Laboratory data

Experiments find that AgFe2S3 (Pmmn, at 640 nm, argentopyrite, R2, higher reflectance of anisotropic section) has a reflectance of 37.2 %. Experiments find that As (Cmce, at 640 nm, arsenolamprite, R1, natural mineral) has a reflectance of 43 %. Experiment gives Si (amorphous, at 10600 nm, mainly polished surfaces, 298 K) a reflectance of 32 %. Experiments find that TiN (at 400 nm) has a reflectance of 30 %. Experiments find that Cu3(CO3)2(OH)2 (at 600 nm, azurite, mean over grain orientations, in air, unpolarised) has a reflectance of 7.7 %. Experiments find that Ag4SeS (at 400 nm, aguilarite, natural mineral) has a reflectance of 33.3 %. Experiment gives CuSe (at 650 nm, klockmannite, in the basal plane) a reflectance of 9.3 %. Experiment gives PbCuAsS3 (Pmn21, at 400 nm, seligmannite, R1 polarisation) a reflectance of 34.8 %. Experiment gives PtSb2 (Pa-3, at 700 nm, geversite) a reflectance of 57.8 %. Experiments find that Bi2Te2S (R-3m, at 700 nm, tetradymite, R2, higher of the two polarised reflectances) has a reflectance of 57.2 %. Experiments find that Rh (at 600 nm) has a reflectance of 80.5 %. Experiment gives CuFe2S3 (cubanite, green light, mean over orientations) a reflectance of 41 %.